Values from experiment

compound & method & cohesive energy [kJ/mol] \\
\hline
Cr (bcc, atomisation enthalpy at 298 K, 298 K) & experiment & 397.5 \\
NH4Cl (solid, enthalpy of atomisation at 298.15 K, 298.15 K) & experiment & 1779.4 \\